| formula | ferroelectric Curie temperature [K], experimental |
|---|---|
| Sr0.9893Ca0.0107TiO3 (smeared transition, temperature of permittivity maximum) | 26 |
| BaTiO3 (ceramic, tetragonal perovskite) | 392 |
| K4Ru(CN)6(H2O)3 | 259 |
| Zn0.9Li0.1O (ceramic, spark plasma sintered, nominal composition) | 470 |
| Li2Ge7O15 | 284 |
| KH2AsO4 | 96 |
| DyMn2O5 (Pbam, at incommensurate-commensurate magnetic lock-in transition) | 39 |
| Ni3B7O13I (coincides with weak ferromagnetism) | 64 |
| Ba0.4Sr0.6Nb2O6 | 348 |
| MnI2 (approximate; onset of in-plane polarisation at zero magnetic field, spin-driven) | 3.5 |
| NH4IO3 (improper ferroelectric, approximate value) | 368 |
| Cd2Nb2O7 | 188 |
| BiFeO3 (R3c, rhombohedral R3c perovskite) | 1140 |
| NaNO2 (incommensurate to ferroelectric Im2m transition) | 436 |
| KH2PO4 (slightly first-order transition) | 121 |
| KH2AsO4 | 97 |